compound, source, unit cell
"Na0.42WO3 (Pm-3m, cubic perovskite)", lab-measured, a = 3.818 Å
"Cu3Ge (film, ε1, orthorhombic)", lab-measured, "a = 5.28 Å, b = 4.22 Å, c = 4.54 Å"
"Ti0.976V0.024 (P63/mmc, α, 2.5 wt% V nominal)", lab-measured, "a = 2.952 Å, c = 4.675 Å"
KB5O8(H2O)4, lab-measured, "a = 11.07 Å, b = 11.175 Å, c = 9.044 Å"
"BiMnO3 (powder, distorted perovskite, pseudotriclinic perovskite subcell, Z = 1, high-pressure synthesised, 300 K)", lab-measured, b = 3.98 Å
"La2O3 (P321, trigonal)", lab-measured, "a = 3.937 Å, c = 6.13 Å"
"NaFeO2 (α, O3)", lab-measured, "a = 3.025 Å, c = 16.09 Å"
"PbPtF6 (R-3m, powder, BaGeF6 type)", lab-measured, "a = 7.23 Å, c = 7.07 Å"
"Nd(Co0.89Fe0.11)9Si2 (I41/amd, polycrystal, BaCd11-derived tetragonal, along a)", lab-measured, a = 9.819 Å
"CuCl2(NH3)2 (α, cubic)", lab-measured, a = 3.907 Å
"PbTiO3 (tetragonal perovskite, 298 K)", lab-measured, "a = 3.903 Å, c = 4.144 Å"
Ti (hcp), lab-measured, "a = 2.95 Å, c = 4.67 Å"